compound & method & cohesive energy [eV per atom] \\
\hline
Sn (Fd-3m, diamond type) & experiment & 3.13 \\
Dy (standard sublimation enthalpy) & experiment & 2.89 \\
HgI2 & experiment & 1.23 \\
CuI & experiment & 2.65 \\
TiO2 & experiment & 6.47 \\
Ag (heat of vaporisation to atoms) & experiment & 2.94 \\
Ag (0 K) & experiment & 2.98 \\
Kr (solid, sublimation energy at 0 K, 0 K) & experiment & 0.11 \\